Values from experiment

formula, source, magnetic order
MnHg (Pm-3m), measured, antiferromagnetic